{"formula": "ZnS (at 400 nm, cubic, -43m, r41, unclamped)", "source": "measured", "Pockels coefficient [pm/V]": 1.2}
{"formula": "NaClO3 (at 589 nm, r41)", "source": "measured", "Pockels coefficient [pm/V]": 0.4}
{"formula": "NH4IO3 (III, orthorhombic, r61)", "source": "measured", "Pockels coefficient [pm/V]": 1}
{"formula": "LiNbO3 (at 633 nm, r13, unclamped (low frequency))", "source": "measured", "Pockels coefficient [pm/V]": 10}
{"formula": "KH2PO4 (point group -42m, r41, 298 K)", "source": "measured", "Pockels coefficient [pm/V]": 8.6}
{"formula": "Ba0.25Sr0.75Nb2O6 (at 633 nm, effective rc, unclamped)", "source": "measured", "Pockels coefficient [pm/V]": 1410}
{"formula": "LiTaO3 (at 3390 nm, r33)", "source": "measured", "Pockels coefficient [pm/V]": 27}
{"formula": "LiTaO3 (at 633 nm, r33, 1 MHz to 1 THz)", "source": "measured", "Pockels coefficient [pm/V]": 33}
{"formula": "KH2PO4 (at 630 nm, r63)", "source": "measured", "Pockels coefficient [pm/V]": 10.3}
{"formula": "LiTaO3 (at 3391.3 nm, r22, unclamped, 298 K)", "source": "measured", "Pockels coefficient [pm/V]": 0.3}
{"formula": "GaAs (at 1020 nm, unclamped)", "source": "measured", "Pockels coefficient [pm/V]": 1.2}
{"formula": "GaAs (F-43m, at 10600 nm, zincblende, r41, unclamped)", "source": "measured", "Pockels coefficient [pm/V]": 1.51}